Values from experiment

Pb (dilute solution, for Tl, 479 to 596 K) | measured | diffusion prefactor D0 0.51 cm²/s
Cu2O (oxygen pressure 0.1 Torr, for O, 1323 to 1393 K) | measured | diffusion prefactor D0 0.0065 cm²/s
Al (for H) | measured | diffusion prefactor D0 0.000175 cm²/s
Ag (infinite dilution, for Cu) | measured | diffusion prefactor D0 1.2 cm²/s
Ag (polycrystal, for Te, 1043 to 1213 K) | measured | diffusion prefactor D0 0.47 cm²/s
ZnCr2O4 (for Zn) | measured | diffusion prefactor D0 60 cm²/s
Fe (Im-3m, α, paramagnetic range, for Fe, 1136 to 1172 K) | measured | diffusion prefactor D0 2 cm²/s
Li (Im-3m, bcc, for Li, 333 to 443 K) | measured | diffusion prefactor D0 0.39 cm²/s
Fe0.247Ni0.753 (polycrystal, for Fe, 1258 to 1578 K) | measured | diffusion prefactor D0 20.28 cm²/s
GaAs (for Be) | measured | diffusion prefactor D0 7.3e-06 cm²/s
Ni (dilute solution, for W, 1373 to 1673 K) | measured | diffusion prefactor D0 1.8 cm²/s
Mo (for H) | measured | diffusion prefactor D0 0.01 cm²/s
Cu (for H, 673 to 923 K) | measured | diffusion prefactor D0 0.0115 cm²/s
U0.7Zr0.3 (γ, interdiffusion, for Zr, 1223 to 1348 K) | measured | diffusion prefactor D0 3.5e-05 cm²/s
Ti (polycrystal, β, for Mo, 1173 to 1873 K) | measured | diffusion prefactor D0 0.008 cm²/s
GaAs (for Li, 523 to 773 K) | measured | diffusion prefactor D0 0.53 cm²/s
Co0.9Mn0.1 (interdiffusion, for Co-Mn, 1133 to 1423 K) | measured | diffusion prefactor D0 3.07 cm²/s
Nb (bcc, dilute limit, middle of three temperature ranges, for H) | measured | diffusion prefactor D0 0.0005 cm²/s
MgO (for O, 1273 to 1423 K) | measured | diffusion prefactor D0 4.3e-05 cm²/s
Fe (α (bcc), self-diffusion, for Fe) | measured | diffusion prefactor D0 2 cm²/s
Mo0.451W0.549 (chemical interdiffusion, composition converted from wt%, for W, 2273 to 2773 K) | measured | diffusion prefactor D0 0.14 cm²/s
KCl (for Pb, 500 to 750 K) | measured | diffusion prefactor D0 0.001 cm²/s
Fe (Im-3m, α (bcc), dilute, alpha and delta ranges, for N) | measured | diffusion prefactor D0 0.0078 cm²/s
Fe (dilute, for Mn, 1184 to 1665 K) | measured | diffusion prefactor D0 0.298 cm²/s